Measurements on CsI (Tl-doped) yield a density of 4.52 g/cm³.
Measurements on Al2Si4O10(OH)2 (pyrophyllite) yield a density of 2.65 g/cm³.
By experiment, one obtains for Dy(IO3)3 (calculated X-ray density) a density of 5.86 g/cm³.
By experiment, one obtains for Cu2Pb5(SO4)3(CO3)(OH)6 (caledonite, experimental) a density of 5.76 g/cm³.
By experiment, one obtains for U(UO2)3(PO4)2(OH)6(H2O)2 (metavanmeersscheite) a density of 4.49 g/cm³.
By experiment, one obtains for Al2(SO4)(OH)4(H2O)7 (aluminite) a density of 1.74 g/cm³.
By experiment, one obtains for Gd3Sc2Al3O12 (garnet) a density of 5.82 g/cm³.
By experiment, one obtains for ZrO2 (tetragonal, theoretical density, phase stable above about 1000 C) a density of 6.1 g/cm³.
Measurements on Al(OH)3 (gibbsite, 298 K) yield a density of 2.441 g/cm³.
Measurements on TiO2 (anatase) yield a density of 3.9 g/cm³.
Measurements on In2O3 (R-3c, corundum type, calculated from cell) yield a density of 7.31 g/cm³.
Measurements on CaSO4 (α-CaSO4 III (soluble anhydrite)) yield a density of 2.58 g/cm³.